Reported measurements

Experiment gives GaN (P63mc, film, wurtzite, from exciton resonance energies, cubic approximation) a spin-orbit splitting of the valence band of 15 meV.
Experiments find that CdS (P63mc, wurtzite, quasi-cubic model, crystal-field splitting separate) has a spin-orbit splitting of the valence band of 67 meV.
Experiment gives SiC a spin-orbit splitting of the valence band of 10 meV.